Experimental results

[measured] C (P63/mmc, polycrystal, graphite, pressure-annealed pyrolytic graphite, resistance ratio 9.1, zero field, in the basal plane, 300 K): resistivity = 47 μΩ cm
[measured] La (300 K): resistivity = 58 μΩ cm
[measured] Nb (ideal resistivity, 77 K): resistivity = 2.4 μΩ cm
[measured] Na (bcc, electrical conductivity, 273 K): resistivity = 4.3 μΩ cm